## Ba3MgSi2O8 (merwinite type)
Experimental results
unit cell: b = 9.751 Å

## CeO2 (film, heavily strained 10 nm film on sapphire)
Experimental results
unit cell: c = 5.41 Å

## SnS2 (2H)
Experimental results
unit cell: a = 3.65 Å, c = 5.89 Å

## Ti2TlC
Experimental results
unit cell: c = 13.98 Å